Reported measurements

[measured] Ba: shear modulus = 4.86 GPa
[measured] Pb (approximate value): shear modulus = 5 GPa
[measured] Ti4AlN3 (polycrystal, under 1 vol% TiN): shear modulus = 127 GPa
[measured] ZrO2 (ceramic): shear modulus = 75 GPa
[measured] Cu (cold-drawn): shear modulus = 47 GPa
[measured] Mg2GeO4 (olivine, isotropic average, 298 K): shear modulus = 72 GPa
[measured] (BiS)1.2(TiS2)2 (polycrystal, textured, interlayer shear, from slower transverse mode, in the basal plane): shear modulus = 8.3 GPa
[measured] Ni (soft-annealed): shear modulus = 79 GPa
[measured] Sn (β): shear modulus = 20.2 GPa
[measured] B6O (isotropic average): shear modulus = 204 GPa
[measured] Ca3Al2(SiO4)3 (Ia-3d, grossular garnet, isotropic average, 1000 K): shear modulus = 97.7 GPa
[measured] Si (derived from stiffness constants, along [111]): shear modulus = 57.5 GPa